Values from experiment

Cs11O3Rb7 (1s, for O) | experimental | core-level binding energy 532 eV
Nb2O5 (3d5/2, for Nb) | experimental | core-level binding energy 207.4 eV
CuO (film, Cu 2p3/2, fitted component of mixed corrosion film on Ni-20%Cu, 20 h in NaCl solution, for Cu) | experimental | core-level binding energy 933.9 eV
CaCO3 (1s, C1s at 285.0 eV, for O) | experimental | core-level binding energy 532 eV
Th (5d3/2, for Th) | experimental | core-level binding energy 93 eV
Nd2(SO4)3(H2O)8 (4f, ionization energy from vacuum level, main peak, for Nd) | experimental | core-level binding energy 13.2 eV
Co3O4 (2p3/2, for Co) | experimental | core-level binding energy 779.5 eV
NiO (2p3/2, lower-energy component of double peak, C 1s at 284.6 eV, for Ni) | experimental | core-level binding energy 854.2 eV
YBa2Cu3O7 (orthorhombic, 4d5/2, for Ba, 300 K) | experimental | core-level binding energy 87 eV
Au (4f7/2, relative to Fermi level, for Au, 298 K) | experimental | core-level binding energy 84 eV
Ru (3p3/2, for Ru) | experimental | core-level binding energy 461.2 eV
Ta (5s, for Ta) | experimental | core-level binding energy 71 eV